## Rh (Debye fit near T = 0.3 theta, calorimetric)
Experimental results
Debye temperature: 480 K

## Tl (calorimetric)
Experimental results
Debye temperature: 87 K

## HI (from low-temperature heat capacity, calorimetric)
Experimental results
Debye temperature: 73 K

## Cu (approximate)
Experimental results
Debye temperature: 345 K

## V (Im-3m, bcc, low-temperature limit, recommended from many experiments, calorimetric)
Experimental results
Debye temperature: 385 K

## Ca (calorimetric)
Experimental results
Debye temperature: 225 K

## Ni (Fm-3m, fcc, low-temperature limit, calorimetric, 0 K)
Experimental results
Debye temperature: 470 K

## NH4Cl (CsCl type, calorimetric)
Experimental results
Debye temperature: 285 K

## Zr (calorimetric, 6 K)
Experimental results
Debye temperature: 285 K

## Hf (hex)
Experimental results
Debye temperature: 252 K

## SnO (P4/nmm)
Experimental results
Debye temperature: 245 K

## PbS (calorimetric, 200 K)
Experimental results
Debye temperature: 227 K

## Be (elastic)
Experimental results
Debye temperature: 1442 K

## MgF2 (P42/mnm, rutile type, derived from elastic constants, elastic)
Experimental results
Debye temperature: 602 K

## K (fit to specific heat near half the Debye temperature, calorimetric)
Experimental results
Debye temperature: 99 K

## Cu (Fm-3m, fcc, from elastic data, elastic)
Experimental results
Debye temperature: 365 K